{"formula": "FeBr2 (P-3m1, for Fe, 4.2 K)", "source": "experimental", "ordered moment [μB]": 4.2}
{"formula": "DyCu2Ge2 (for Dy)", "source": "experimental", "ordered moment [μB]": 8}
{"formula": "CeRu2Ge2 (for Ce)", "source": "experimental", "ordered moment [μB]": 1.98}
{"formula": "NdRu2Si2 (for Nd)", "source": "experimental", "ordered moment [μB]": 3.23}
{"formula": "LaSr2Fe3O9 (Fe5+ site, charge-ordered state, approximate, for Fe)", "source": "experimental", "ordered moment [μB]": 2.8}
{"formula": "Tb0.803Pr0.197 (P63/mmc, hcp, average over Tb and Pr atoms, ferromagnetic phase, first martensite cycle, for Tb/Pr, in the basal plane, 4.2 K)", "source": "experimental", "ordered moment [μB]": 6.42}
{"formula": "DyFeAl (P63/mmc, MgZn2 type, 6h site, antiparallel to Dy, for Fe)", "source": "experimental", "ordered moment [μB]": 0.5}
{"formula": "AmFe2 (Fd-3m, cubic Laves phase (MgCu2 type), for Fe)", "source": "experimental", "ordered moment [μB]": 1.7}
{"formula": "Nd2Fe12Si2B (P42/mnm, 4e site, for Fe, 2 K)", "source": "experimental", "ordered moment [μB]": 1.6}
{"formula": "UAs (NaCl type, type I phase, 63-127 K, for U)", "source": "experimental", "ordered moment [μB]": 1.9}
{"formula": "MnFe2O4 (Fd-3m, spinel, tetrahedral A-site average, about 81% Mn, rest Fe, for Mn, 4.2 K)", "source": "experimental", "ordered moment [μB]": 4.6}
{"formula": "Mn3Ge (hexagonal, for Mn)", "source": "experimental", "ordered moment [μB]": 2}
{"formula": "Mn1.03Pd0.97 (P4/mmm, CuAuI type, for Mn, 298 K)", "source": "experimental", "ordered moment [μB]": 4.3}
{"formula": "CeInCu2 (for Ce)", "source": "experimental", "ordered moment [μB]": 0.1}
{"formula": "GeNi2O4 (Fd-3m, cubic, for Ni, 4.2 K)", "source": "experimental", "ordered moment [μB]": 2.2}
{"formula": "Mn4N (perovskite type, Mn(e) site, antiparallel to Mn(f), for Mn)", "source": "experimental", "ordered moment [μB]": 3.85}
{"formula": "URu2Si2 (tiny antiferromagnetic sublattice moment, possibly not static, for U)", "source": "experimental", "ordered moment [μB]": 0.03}
{"formula": "K2ReCl6 (Fm-3m, for Re, 4.2 K)", "source": "experimental", "ordered moment [μB]": 2.6}
{"formula": "HoCo2Ge2 (for Ho)", "source": "experimental", "ordered moment [μB]": 8.64}
{"formula": "Nd2Fe14BH4 (P42/mnm, 16k2 site, for Fe, 300 K)", "source": "experimental", "ordered moment [μB]": 2.5}
{"formula": "FeCo (Pm-3m, ordered CsCl type, approximate, for Co)", "source": "experimental", "ordered moment [μB]": 1.8}
{"formula": "MnF3 (C2/c, monoclinic, for Mn, 4.2 K)", "source": "experimental", "ordered moment [μB]": 4}
{"formula": "CeCu2Ge2 (I4/mmm, powder, ThCr2Si2 type, incommensurate modulated order, for Ce)", "source": "experimental", "ordered moment [μB]": 0.74}
{"formula": "LaMnO3 (Pnma, orthorhombic, for Mn)", "source": "experimental", "ordered moment [μB]": 3.7}
{"formula": "UN (Fm-3m, fcc, rock-salt type, below Neel temperature, for U)", "source": "experimental", "ordered moment [μB]": 0.75}
{"formula": "YTiO3 (powder, low temperature, for Ti)", "source": "experimental", "ordered moment [μB]": 0.77}
{"formula": "RbCoBr3 (for Co)", "source": "experimental", "ordered moment [μB]": 3.4}
{"formula": "Y2Fe14B (P42/mnm, 8j1 site, for Fe, 20 K)", "source": "experimental", "ordered moment [μB]": 3.09}
{"formula": "Mn (α, site IV1, noncollinear antiferromagnetic state, Freeman-Watson form factor, for Mn)", "source": "experimental", "ordered moment [μB]": 0.59}
{"formula": "TbAlGa (P6/mmm, AlB2 type, for Tb)", "source": "experimental", "ordered moment [μB]": 6.7}
{"formula": "CeIn3 (for Ce)", "source": "experimental", "ordered moment [μB]": 0.65}
{"formula": "Er6Mn23 (Fm-3m, Th6Mn23 type, for Er, 300 K)", "source": "experimental", "ordered moment [μB]": 0.5}